{"formula": "GaSb (averaged value)", "source": "experimental", "electron mass [m_e]": 0.042}